compound	formation enthalpy (measured) [kJ/mol]
Na2CO3 (298 K)	-1136
CuZn (ordered)	-24.1
NaH2PO4 (298 K)	-1538
FeSO4 (Cmcm, 298 K)	-928.85
IrO2	-240.2
H3PO3 (298 K)	-963.5
CoAl2O4 (298 K)	-1947
CsNO3 (hexagonal, 298 K)	-505.8
Li2CO3 (monoclinic, 298 K)	-1215.5
Co(NO3)2(H2O)2 (298 K)	-1021.7
Ti2O3 (α-Ti2O3, 298 K)	-1520
SeO2 (298 K)	-238.5
HfN (Fm-3m, NaCl type)	-369.4
Li5IO6 (298 K)	-2044
CeO2 (298 K)	-1090
BaO	-556.7
Ba(IO3)2(H2O) (monoclinic, 298 K)	-1337
Mg2SiO4 (forsterite, 298 K)	-2178.5
UO2.25 (U4O9 form stable below 348 K, 298.15 K)	-1128
Ca4Al2(SO4)(OH)12(H2O)3 (AFm, 298 K)	-7845.5
CuO	-157.3
CoBr2 (298 K)	-221
MnSO4 (298 K)	-1064
PbS (Fm-3m, galena, 298.15 K)	-97.71
TaF5 (298 K)	-1904
Ce2O3 (298 K)	-1800
Na2Mg3Al2(Si4O11)2(OH)2 (glaucophane, 298 K)	-11964
CaB4O7 (298 K)	-3340.9
CuTlSe (298 K)	-81.37
HgS (cinnabar, 298 K)	-53.35
ZnCO3 (298 K)	-810.7
CuSe (P63/mmc, klockmannite, 298 K)	-41.8